Values from experiment

## MgO (ceramic, 2% porosity, 800 K)
Measured results
thermal conductivity: 13.4 W/(m K)